Values from experiment

CaWO4 (I41/a, scheelite) | measured | density 6.16 g/cm³
C (graphite, specific gravity of mineral) | measured | density 2.23 g/cm³
CsGaHP3O10 (orthorhombic, calculated from X-ray cell) | measured | density 3.302 g/cm³
KCl (623 K) | measured | density 1.9081 g/cm³
MgSO4(H2O)7 (epsomite, observed density) | measured | density 1.677 g/cm³
K2S (cubic, 298 K) | measured | density 1.81 g/cm³
CsI (Pm-3m) | measured | density 4.532 g/cm³
CaWO4 (I41/a, scheelite) | measured | density 6.1 g/cm³
Zn (293 K) | measured | density 7.18 g/cm³
Al(OH)3 | measured | density 2.45 g/cm³
Mg3Si4O10(OH)2 (talc, specific gravity of pigment) | measured | density 2.77 g/cm³
TaCl3 (293 K) | measured | density 5.03 g/cm³